With a band gap of 1.4 eV, HgCr2S4 is a semiconductor.

Hg4Na has a band gap of 0 eV. It is a metal.